Experimental results

As measured, Cu (CDA 101 copper) is found to have a Young's modulus of 117 GPa.
AlN (ceramic, hot pressed, 2% porosity) was studied experimentally, and its Young's modulus equals 344 GPa.
As measured, B2O3 (amorphous, approximate value, 298 K) is found to have a Young's modulus of 16 GPa.
Y3Al5O12 (Ia-3d, garnet) was studied experimentally, and its Young's modulus equals 282 GPa.
As measured, Mg (close-packed hexagonal) is found to have a Young's modulus of 44.8 GPa.
As measured, Mg (polycrystal, extruded, 0.05% porosity) is found to have a Young's modulus of 43 GPa.
As measured, Al2O3 (alumina) is found to have a Young's modulus of 345 GPa.
As measured, Al2O3 (ceramic, dense sintered, 298 K) is found to have a Young's modulus of 366 GPa.
As measured, SiC (CVD material) is found to have a Young's modulus of 481 GPa.
SiC (ceramic, sintered body) was studied experimentally, and its Young's modulus equals 330 GPa.
Mn was studied experimentally, and its Young's modulus equals 208 GPa.
Al (polycrystal, 99.5% pure, sand cast) was studied experimentally, and its Young's modulus equals 69 GPa.
Cu (fcc, along [111], 298 K) was studied experimentally, and its Young's modulus equals 190.98 GPa.
W (bcc, 1366 K) was studied experimentally, and its Young's modulus equals 345 GPa.
As measured, Mn3(Cu0.6Si0.15Ge0.25)N (antiperovskite) is found to have a Young's modulus of 111.2 GPa.
SiC (whisker) was studied experimentally, and its Young's modulus equals 470 GPa.
ZrB2 (P6/mmm, hexagonal, orientation average from single-crystal elastic constants) was studied experimentally, and its Young's modulus equals 495 GPa.
Sr was studied experimentally, and its Young's modulus equals 11.8 GPa.
As measured, Si3N4 is found to have a Young's modulus of 280 GPa.
Si3N4 (ceramic, hot-pressed, 97% Si3N4 with additives) was studied experimentally, and its Young's modulus equals 314 GPa.
As measured, NH4H2PO4 (I-42d) is found to have a Young's modulus of 29 GPa.
As measured, Th (298 K) is found to have a Young's modulus of 69 GPa.
As measured, Mg (cph) is found to have a Young's modulus of 44 GPa.
Y3Al5O12 (Nd-doped laser crystal) was studied experimentally, and its Young's modulus equals 282 GPa.